Values from experiment

Measurements on Ti70Ni30 (amorphous) yield a density of 5.54 g/cm³.